{"formula": "Na3Ca2(CO3)3F (at 589 nm, least principal value)", "source": "experimental", "refractive index": 1.472}
{"formula": "Si3N4 (at 4000 nm)", "source": "experimental", "refractive index": 2.05}
{"formula": "MgF2 (P42/mnm, at 589 nm, sellaite)", "source": "experimental", "refractive index": 1.4}
{"formula": "GaP (infrared, 300 K)", "source": "experimental", "refractive index": 3.02}
{"formula": "Hf (at 1240 nm, in the basal plane)", "source": "experimental", "refractive index": 4.76}
{"formula": "Ce2Ti3O8.4 (perovskite type, average index)", "source": "experimental", "refractive index": 2.1}
{"formula": "Mg3Mn3B2O10 (P21/m, at 589 nm, pinakiolite, least principal value)", "source": "experimental", "refractive index": 1.908}
{"formula": "C (film, approximate, ion-beam deposited from C- or C2-, 298 K)", "source": "experimental", "refractive index": 3.1}
{"formula": "NH4Cl (at 589 nm, sal ammoniac, cubic)", "source": "experimental", "refractive index": 1.642}
{"formula": "Na2Sr3Zr(CO3)6(H2O)3 (at 589 nm, weloganite, greatest principal value)", "source": "experimental", "refractive index": 1.648}
{"formula": "ZnS (film, infrared, about 2.6 to 12 um)", "source": "experimental", "refractive index": 2.2}
{"formula": "CsI (infrared window material)", "source": "experimental", "refractive index": 1.7}
{"formula": "SiO2 (at 589 nm, α-cristobalite, least principal value)", "source": "experimental", "refractive index": 1.484}
{"formula": "S (at 589 nm, α, greatest principal value)", "source": "experimental", "refractive index": 2.248}
{"formula": "S (Fddd, at 589 nm, α, middle principal value)", "source": "experimental", "refractive index": 2.04}
{"formula": "Cu3(OH)2(CO3)2 (at 589 nm, azurite, middle principal value)", "source": "experimental", "refractive index": 1.758}
{"formula": "GaAs (at 900 nm, cubic -43m)", "source": "experimental", "refractive index": 3.6}
{"formula": "NaHSO3 (at 589 nm, least principal value, 298 K)", "source": "experimental", "refractive index": 1.474}
{"formula": "PbSiO3 (amorphous, at 589 nm)", "source": "experimental", "refractive index": 1.915}
{"formula": "KCa2AlSi7O17(OH)2(H2O)6 (Pmn21, at 589 nm, hydrodelhayelite, least principal value)", "source": "experimental", "refractive index": 1.503}
{"formula": "LiAlO2 (at 633 nm, γ, along c)", "source": "experimental", "refractive index": 1.6014}
{"formula": "Sm(NO3)3(H2O)6 (at 589 nm, middle principal value)", "source": "experimental", "refractive index": 1.504}
{"formula": "Ca6(CO3)1.58(Si2O7)0.21(OH)7Cl0.50(OH)0.08(H2O)0.42 (Pnma, at 589 nm, defernite, greatest principal value)", "source": "experimental", "refractive index": 1.584}
{"formula": "CoF2 (at 589 nm, along c)", "source": "experimental", "refractive index": 1.547}
{"formula": "(NH4)2Mg(SO4)2(H2O)6 (at 656 nm, least principal value)", "source": "experimental", "refractive index": 1.4698}
{"formula": "CuCl2(H2O)2 (Pmna, at 589 nm, C45, least principal value)", "source": "experimental", "refractive index": 1.644}
{"formula": "Na2HAsO4(H2O)7 (at 589 nm, monoclinic, greatest principal value)", "source": "experimental", "refractive index": 1.478}
{"formula": "Cs2Co(SO4)2(H2O)6 (at 589 nm, Tutton's salt, least principal value)", "source": "experimental", "refractive index": 1.5057}
{"formula": "Y2O3 (at 9.993e+07 nm, microwave, at 3 GHz)", "source": "experimental", "refractive index": 3.43}
{"formula": "Au (film, at 400 nm, very thin film, about 12.6 nm thick)", "source": "experimental", "refractive index": 1.82}
{"formula": "SrTiO3 (at 1014 nm)", "source": "experimental", "refractive index": 2.312}
{"formula": "CsBr (at 300 nm, cubic, 298 K)", "source": "experimental", "refractive index": 1.8047}